Experiment gives NaPO3 (amorphous, glass, e-line Abbe number) a Abbe number of 65.
Experiment gives NaCl (Fm-3m, halite, 293 K) a Abbe number of 43.
Experiment gives NaCl (infrared, from indices at 3, 4 and 5 um) a Abbe number of 94.
Experiments find that KH2PO4 (greatest principal value) has a Abbe number of 57.
Experiment gives MgF2 (least principal value) a Abbe number of 108.
Experiments find that SiO2 (amorphous) has a Abbe number of 68.
Experiments find that Al2O3 (sapphire, along c) has a Abbe number of 73.